Measured properties

By experiment, one obtains for LaIrSi (P213, LaIrSi (ZrOS) type, for Ir-Si) a bond length of 2.3 Å.